NiO has a gap of about 3.85 eV. How wide is the gap in SmFeO3? It's 2.06 eV. It takes around 9.0 eV to lift an electron across the gap of Al2O3 (sapphire). Li2O exhibits a gap of approximately 8.0 eV.